compound, source, thermal conductivity [W/(m K)]
"Al6Si2O13 (ceramic, mullite)", measured, 2.6
"SiO2 (amorphous, vitreous silica, 123 K)", measured, 0.85